Reported measurements

- TeI4 (298 K): formation enthalpy (measured) -42 kJ/mol